Measured properties

ThSiO4 (α, tetragonal, along c, 873 K) | experimental | linear thermal expansion coefficient 18.4 10⁻⁶/K